Laboratory data

Experiments find that CrSb has a Curie-Weiss temperature of -1000 K.
Experiments find that PrO2 (face-centered cubic) has a Curie-Weiss temperature of -105 K.